Laboratory data

According to lab measurements, CoFe2O4 (spinel, 298 K) has a magnetic anisotropy constant of 0.29 MJ/m³.
According to lab measurements, PbFe12O19 (P63/mmc, magnetoplumbite (M-type), 298 K) has a magnetic anisotropy constant of 0.32 MJ/m³.
In the laboratory, Ni (K1, cubic magnetocrystalline) shows a magnetic anisotropy constant of -0.0057 MJ/m³.
In the laboratory, Fe (K1, 195 K) shows a magnetic anisotropy constant of 0.0505 MJ/m³.
In the laboratory, Gd3Fe5O12 (Ia-3d, garnet, K1, 320 K) shows a magnetic anisotropy constant of -0.00041 MJ/m³.
According to lab measurements, Co0.8Fe2.2O4 (298 K) has a magnetic anisotropy constant of 0.29 MJ/m³.
According to lab measurements, Mn0.17Ni0.58Fe2.25O4 (K1, 290 K) has a magnetic anisotropy constant of -0.0047 MJ/m³.
According to lab measurements, Fe (cubic, K1, 298 K) has a magnetic anisotropy constant of 0.0472 MJ/m³.
In the laboratory, Mn0.49Zn0.45Fe2.06O4 (293 K) shows a magnetic anisotropy constant of 0.0006 MJ/m³.
In the laboratory, Ba3Co2Fe24O41 (Z-type) shows a magnetic anisotropy constant of -0.18 MJ/m³.
In the laboratory, SrRuO3 (orthorhombic, 0 K) shows a magnetic anisotropy constant of 0.64 MJ/m³.
According to lab measurements, Co0.5Ni0.5 (K1; composition in %, 293 K) has a magnetic anisotropy constant of -0.0108 MJ/m³.
According to lab measurements, Er3Fe5O12 (Ia-3d, garnet, K1, 300 K) has a magnetic anisotropy constant of -0.0006 MJ/m³.
According to lab measurements, Gd0.31(Fe0.94Co0.06)0.69 (amorphous, film, uniaxial Ku, positive for perpendicular easy axis, evaporated film, 298 K) has a magnetic anisotropy constant of 0.015 MJ/m³.
In the laboratory, Ni0.8015Fe0.1678W0.0307 shows a magnetic anisotropy constant of 3e-05 MJ/m³.
In the laboratory, Lu2Fe14B shows a magnetic anisotropy constant of 1.5 MJ/m³.